Measured properties

KDy(SO4)2(H2O) (P21/c, at 488 nm, least principal value, 298 K) | measured | refractive index 1.554
KI (at 1770 nm) | measured | refractive index 1.6313
Na2B(OH)4Cl (at 589 nm, teepleite, in the basal plane) | measured | refractive index 1.519
KCl (at 5300 nm) | measured | refractive index 1.469
B2O3 (amorphous) | measured | refractive index 1.459
UO4(H2O)2 (at 589 nm, metastudtite, single value) | measured | refractive index 1.658
Ge (Fd-3m, diamond) | measured | refractive index 3.95
SiO2 (at 589 nm, melanophlogite, after heating) | measured | refractive index 1.425
LiKSO4 (least principal value, 298 K) | measured | refractive index 1.471
C (Fd-3m, at 550 nm, diamond, 298 K) | measured | refractive index 2.42
Cs2Ca(VO3)4(H2O)5 (at 589 nm, orthorhombic, least principal value) | measured | refractive index 1.742
Ba0.54Sr0.46Nb2O6 (at 1064.2 nm, in the basal plane) | measured | refractive index 2.251
SiC (P63mc, at 500 nm, 2H) | measured | refractive index 2.6686
Al2O3 (R-3c, at 644 nm, sapphire, in the basal plane, 298 K) | measured | refractive index 1.765
Ba0.6Sr0.4TiO3 (film, at 800 nm, Mn-doped) | measured | refractive index 2.25
BaB2O4 (R3c, at 1014 nm, β, along c) | measured | refractive index 1.5433
BaAl2(CO3)2(OH)4(H2O)3 (at 589 nm, hydrodresserite, greatest principal value) | measured | refractive index 1.595
B2O3 (amorphous, at 589 nm, glass annealed 14 h at 498.6 K, 298 K) | measured | refractive index 1.4597
Mn3(AsO4)(OH)4 (at 589 nm, flinkite, least principal value) | measured | refractive index 1.783
CaFe0.7Mg0.3(SiO3)2 (at 589 nm, ferrosalite (monoclinic pyroxene), least principal value) | measured | refractive index 1.713
Cr (at 200 nm, 298 K) | measured | refractive index 1.3968
SiO2 (at 589 nm, quartz, single value for birefringent mineral) | measured | refractive index 1.547
KAlSi2O6 (at 589 nm, low leucite, tetragonal, along c) | measured | refractive index 1.509
ThO2 (film, at 550 nm, coating material, approximate wavelength (visible)) | measured | refractive index 1.8